Experiments find that BaSi2O5 (Pnma, at 589 nm, sanbornite, least principal value) has a refractive index of 1.598. Experiment gives CsAl(SO4)2(H2O)12 (at 656 nm, alum, relative to air, 288 to 298 K) a refractive index of 1.4562. Experiments find that Na3AlF6 (at 589 nm, cryolite, middle principal value) has a refractive index of 1.3389. Experiment gives PbF2 (Fm-3m, at 700 nm, fluorite) a refractive index of 1.755.